Laboratory data

compound & method & heat capacity [J/(mol K)] \\
\hline
Ni (at STP) & experiment & 26.1 \\
Mg (298 K) & experiment & 23.89 \\
CoAsS (cobaltite) & experiment & 68.7 \\
Zn3As2 (298 K) & experiment & 125.2 \\